Experimental results

In the laboratory, Al (rounded engineering value) shows a linear thermal expansion coefficient of 23 10⁻⁶/K.
In the laboratory, Al2O3 (ceramic, 99.5% pure substrate, density 3.85 g/cm3, 298 to 573 K) shows a linear thermal expansion coefficient of 6.5 10⁻⁶/K.
In the laboratory, Lu2O3 (Ia-3, C-type rare earth, approximate, common value for several rare-earth oxides, 933 to 1803 K) shows a linear thermal expansion coefficient of 9.4 10⁻⁶/K.
In the laboratory, Ca(OH)2 (along c) shows a linear thermal expansion coefficient of 33 10⁻⁶/K.
In the laboratory, Al2O3 (ceramic, 99.8% purity) shows a linear thermal expansion coefficient of 8.2 10⁻⁶/K.
According to lab measurements, Sr2Fe1.5Mo0.5O6 (perovskite, oxygen-deficient, in air, 473 to 1473 K) has a linear thermal expansion coefficient of 18 10⁻⁶/K.
According to lab measurements, Tl (polycrystal, 500 K) has a linear thermal expansion coefficient of 35 10⁻⁶/K.
In the laboratory, MoSi2 (ceramic, mean up to 1700 K) shows a linear thermal expansion coefficient of 8.1 10⁻⁶/K.
According to lab measurements, Si0.8Ge0.2P0.022 (polycrystal, n-type, nanostructured, hot-pressed, approximate average value, 300 to 1220 K) has a linear thermal expansion coefficient of 5.9 10⁻⁶/K.
According to lab measurements, Y2O3 (273 to 300 K) has a linear thermal expansion coefficient of 6.5 10⁻⁶/K.
In the laboratory, KN3 (tetragonal, along c, 298 K) shows a linear thermal expansion coefficient of 92 10⁻⁶/K.
In the laboratory, CaWO4 (I41/a, powder, scheelite, along c, 620 K) shows a linear thermal expansion coefficient of 22 10⁻⁶/K.